Reported measurements

Researchers measured Ti0.92Sn0.08 (β, for Sn, 1363 to 1523 K) and found that its diffusion prefactor D0 is 0.00027 cm²/s. Researchers measured Ni (polycrystal, for Be, 1293 to 1673 K) and found that its diffusion prefactor D0 is 0.019 cm²/s. When NiO (oxygen pressure 0.21 atm, for Fe, 1334 to 1514 K) is measured, the diffusion prefactor D0 is 5.92e-07 cm²/s. Researchers measured Fe0.585Cr0.415 (for Fe, 1273 to 1473 K) and found that its diffusion prefactor D0 is 5 cm²/s. Researchers measured GaAs (undoped semi-insulating, Ga2S3 + GaAs source, for S, 1023 to 1173 K) and found that its diffusion prefactor D0 is 0.27 cm²/s. When FeO (for Fe, 873 to 1183 K) is measured, the diffusion prefactor D0 is 6e-05 cm²/s. Researchers measured Si (intrinsic diffusion, with Q = 3.69 eV, for P) and found that its diffusion prefactor D0 is 5.3 cm²/s. When Nb0.357Ti0.643 (polycrystal, for Ti, 1223 to 1784 K) is measured, the diffusion prefactor D0 is 0.25 cm²/s. When Fe (fcc, assessed from compiled data, bulk lattice diffusion, for Fe, 298 to 1811 K) is measured, the diffusion prefactor D0 is 0.7 cm²/s. When Nb (low hydrogen concentration, for H, 273 to 773 K) is measured, the diffusion prefactor D0 is 0.0005 cm²/s. Researchers measured Fe (Im-3m, bcc, for C) and found that its diffusion prefactor D0 is 0.0039 cm²/s. Researchers measured Fe2SiO4 (Fe-Mg interdiffusion, oxygen fugacity 1e-12, for Mg, along c, 1273 to 1398 K) and found that its diffusion prefactor D0 is 7.6e-07 cm²/s. Researchers measured Si (low doping concentration, for B) and found that its diffusion prefactor D0 is 0.76 cm²/s. When Ni (0.12-0.17 at.% C, for C, 973 to 1573 K) is measured, the diffusion prefactor D0 is 2.5 cm²/s. When Fe (polycrystal, γ, for S, 1223 to 1523 K) is measured, the diffusion prefactor D0 is 1.7 cm²/s. When RbCl (for Na, 773 to 980 K) is measured, the diffusion prefactor D0 is 1030 cm²/s. Researchers measured Fe0.94Co0.06 (polycrystal, for Co, 1233 to 1493 K) and found that its diffusion prefactor D0 is 21 cm²/s. Researchers measured Mo0.111Ti0.889 (intrinsic diffusion coefficient, for Ti) and found that its diffusion prefactor D0 is 0.0018 cm²/s. When Ti (α, for He, 888 to 993 K) is measured, the diffusion prefactor D0 is 1.1e-09 cm²/s. When Au (for Ag) is measured, the diffusion prefactor D0 is 0.024 cm²/s. Researchers measured Mo0.2Pd0.8 (chemical interdiffusion, for Mo, 1273 to 1873 K) and found that its diffusion prefactor D0 is 0.0016 cm²/s. Researchers measured U (polycrystal, γ, least squares fit to three measurements, for U, 1076 to 1342 K) and found that its diffusion prefactor D0 is 0.0012 cm²/s. When Mg3Al2(SiO4)3 (pyrope garnet, for Mg, 1023 to 1173 K) is measured, the diffusion prefactor D0 is 9.8e-05 cm²/s. When Si (intrinsic, for Si, 1323 to 1663 K) is measured, the diffusion prefactor D0 is 1460 cm²/s.